Ag2MnSnS4 exhibits a band gap of 2.0 eV.

Take the band gap of Rb2Hg3Sn2S8 to be about 2.4 eV.

Ni3Sn4 is a metallic conductor, and has no band gap.

How wide is the band gap in Ga4SnSe7? It's 2.55 eV.